Laboratory data

USi2 (ceramic, sintered, 323 K) was studied experimentally, and its heat capacity equals 74 J/(mol K). As measured, Mg (300 K) is found to have a heat capacity of 25 J/(mol K). As measured, PbF2 (mean over the temperature range, 273 to 307 K) is found to have a heat capacity of 74 J/(mol K). As measured, CaBr2 (298 K) is found to have a heat capacity of 68 J/(mol K).